CaSiO3 (β, preliminary, approximate data, for Ca) was studied experimentally, and its diffusion prefactor D0 equals 0.2 cm²/s.
CoO (for Co) was studied experimentally, and its diffusion prefactor D0 equals 0.00215 cm²/s.
Zr0.9902Fe0.0098 (polycrystal, for Zr, 1258 to 1518 K) was studied experimentally, and its diffusion prefactor D0 equals 0.00152 cm²/s.
As measured, Ta (for N, 633 to 933 K) is found to have a diffusion prefactor D0 of 0.0123 cm²/s.
NaI (for Tl, 716 to 893 K) was studied experimentally, and its diffusion prefactor D0 equals 100 cm²/s.
Co0.806Ni0.194 (for Ni, 1436 to 1683 K) was studied experimentally, and its diffusion prefactor D0 equals 1.89 cm²/s.
As measured, SiO2 (quartz, for Na, along c, 573 to 773 K) is found to have a diffusion prefactor D0 of 0.0036 cm²/s.
As measured, Co0.25Ni0.75 (intrinsic diffusion in concentration gradient, for Ni, 1263 to 1423 K) is found to have a diffusion prefactor D0 of 0.372 cm²/s.
As measured, Zr (polycrystal, β, for Mn, 1233 to 1433 K) is found to have a diffusion prefactor D0 of 0.0056 cm²/s.
As measured, Na2Si4O9 (amorphous, glass, self-diffusion, for Na, 543 to 713 K) is found to have a diffusion prefactor D0 of 0.00665 cm²/s.
Pd (for D) was studied experimentally, and its diffusion prefactor D0 equals 0.0027 cm²/s.
As measured, NaAlSi3O8 (for O, 623 to 1073 K) is found to have a diffusion prefactor D0 of 2.3e-09 cm²/s.
Fe0.942Si0.058 (for Fe, 1173 to 1523 K) was studied experimentally, and its diffusion prefactor D0 equals 63.2 cm²/s.
As measured, Ti (Im-3m, β (bcc), low-temperature range of non-Arrhenius data, for Ni, 1173 to 1523 K) is found to have a diffusion prefactor D0 of 0.0092 cm²/s.
As measured, Ag0.564Mg0.436 (β, joint fit for 43.6 and 43.8 at.% Mg, for Ag, 873 to 973 K) is found to have a diffusion prefactor D0 of 0.309 cm²/s.
As measured, Cu (for Ni) is found to have a diffusion prefactor D0 of 1.9 cm²/s.
CdS (P63mc, wurtzite, for Cu, 723 to 1023 K) was studied experimentally, and its diffusion prefactor D0 equals 0.0015 cm²/s.
As measured, Al (for Ag, 644 to 928 K) is found to have a diffusion prefactor D0 of 0.12 cm²/s.
Ti (β, solid solution, for C, 1273 to 1973 K) was studied experimentally, and its diffusion prefactor D0 equals 0.00318 cm²/s.
As measured, Fe2O3 (for Fe, 1173 to 1573 K) is found to have a diffusion prefactor D0 of 400000 cm²/s.
Cu (for Fe, 1103 to 1347 K) was studied experimentally, and its diffusion prefactor D0 equals 1.4 cm²/s.
Fe0.751Ni0.241Nb0.008 (for Fe, 1273 to 1473 K) was studied experimentally, and its diffusion prefactor D0 equals 4910 cm²/s.
As measured, Sn (for Tl, 410 to 489 K) is found to have a diffusion prefactor D0 of 0.0013 cm²/s.
As measured, Cr0.2Ni0.8 (polycrystal, for Ni, 1313 to 1548 K) is found to have a diffusion prefactor D0 of 1.6 cm²/s.
As measured, Cd0.74Mn0.26Te (Te2-saturated vapour, for Mn, 723 to 1073 K) is found to have a diffusion prefactor D0 of 2.89 cm²/s.
Zr (α, for O) was studied experimentally, and its diffusion prefactor D0 equals 9.4 cm²/s.
Ti0.821Mn0.179 (for Ti) was studied experimentally, and its diffusion prefactor D0 equals 0.026 cm²/s.
Al (for Cr, 773 to 923 K) was studied experimentally, and its diffusion prefactor D0 equals 2400 cm²/s.
As measured, Si (interstitial-limited, interstitial-substitutional mechanism, for Ni, 1073 to 1573 K) is found to have a diffusion prefactor D0 of 0.002 cm²/s.
As measured, Ti (polycrystal, for Ti, 1223 to 1784 K) is found to have a diffusion prefactor D0 of 0.000454 cm²/s.
As measured, Hf (α, contains 2.1% Zr, for Hf, along c, 1493 to 1883 K) is found to have a diffusion prefactor D0 of 0.86 cm²/s.
Co0.043Ni0.957 (polycrystal, contains 0.1-0.2% Mg, for Ni, 1483 to 1643 K) was studied experimentally, and its diffusion prefactor D0 equals 2.86 cm²/s.